Laboratory data

- Ag0.397Pd0.603 (composition converted from weight percent): resistivity (experimental) 43 μΩ cm
- Fe0.938Si0.062 (Fe-3.2 wt% Si, grain-oriented): resistivity (experimental) 48 μΩ cm
- Pu (ε, 773 K): resistivity (experimental) 111 μΩ cm
- YBa2Cu3O7 (film, approximate, low-porosity epitaxial film, in the basal plane, 300 K): resistivity (experimental) 300 μΩ cm
- Pt0.95Au0.05 (273 K): resistivity (experimental) 18 μΩ cm
- Pu (gamma, 573 K): resistivity (experimental) 110 μΩ cm
- NbC: resistivity (experimental) 20 μΩ cm
- Cs (291.35 K): resistivity (experimental) 20 μΩ cm
- K (residual resistivity subtracted, 150 K): resistivity (experimental) 3 μΩ cm
- Cu (180 K): resistivity (experimental) 0.92 μΩ cm
- TaB2 (probably sintered sample, 298 K): resistivity (experimental) 32 μΩ cm
- Bi (rhombohedral, 523 K): resistivity (experimental) 260 μΩ cm